[lab-measured] TiO2 (at 589 nm, brookite, single listed index): refractive index = 2.6